## CuBr
Measured results
melting point: 483 °C

## Gd3Ga5O12 (Nd-doped)
Measured results
melting point: 1727 °C

## K2Cd2(SO4)3 (incongruent)
Measured results
melting point: 763 °C

## InI2
Measured results
melting point: 225 °C

## Na4V6O17
Measured results
melting point: 565 °C

## CdSe
Measured results
melting point: 1248 °C

## PbIn2Se4 (orthorhombic, at 55 mol% PbSe within homogeneity region)
Measured results
melting point: 718 °C

## Li3BN2 (β, monoclinic)
Measured results
melting point: 916 °C